The energy gap is 2.54 eV for CsCdYSe₃ and 2.5 eV for EuCdGeS₄.